Experimental results

GaN (298 K) by measurement -> band gap 3.43 eV
PbTe (at L point, 300 K) by measurement -> band gap 0.31 eV
PbO (tetragonal, indirect) by measurement -> band gap 1.9 eV
PbSe (250 K) by measurement -> band gap 0.29 eV
ZnS (host of Ag-doped phosphor) by measurement -> band gap 3.8 eV
GaN (F-43m, zincblende, direct, modulated photoreflectance) by measurement -> band gap 3.23 eV
GaAs (90 K) by measurement -> band gap 1.48 eV
ZnS by measurement -> band gap 3.67 eV
Zn3As2 (tetragonal, 300 K) by measurement -> band gap 0.93 eV
Al0.48In0.52As (300 K) by measurement -> band gap 1.49 eV
PbTe (Fm-3m, rock salt, 298 K) by measurement -> band gap 0.31 eV
Se (α-monoclinic, 5 K) by measurement -> band gap 2.48 eV
AgInS2 (orthorhombic, direct, photoconductivity, 300 K) by measurement -> band gap 2.06 eV
LiGaSiS4 (monoclinic) by measurement -> band gap 4.11 eV
Bi2CeNbO7 by measurement -> band gap 2.1 eV
TlInS2 (indirect) by measurement -> band gap 2.2 eV
BN (F-43m, cubic) by measurement -> band gap 7.0 eV
ZnS (α (hexagonal), direct) by measurement -> band gap 3.8 eV
Si (indirect, extrapolated to 0 K, Varshni fit, 0 K) by measurement -> band gap 1.17 eV
MoSe2 (bulk, 298 K) by measurement -> band gap 1.1 eV
CuAlSnSe4 (tetragonal) by measurement -> band gap 2.34 eV
CdS (film, CdCl2-annealed, lower of two fitted transitions, electrolyte electroabsorbance) by measurement -> band gap 2.46 eV
AgBi2I7 (film, cubic) by measurement -> band gap 1.87 eV
B by measurement -> band gap 1.45 eV